YFeO3 has a wider bandgap (2.6 eV) than Fe10Ti10O35 (2.5 eV).